I exhibits a forbidden gap of approximately 1.3 eV.

Take the forbidden gap of CuI to be 3.0 eV.